Experimental results

[measured] Bi (polycrystal, electrolytic, cast, 83 K): thermal conductivity = 26.1 W/(m K)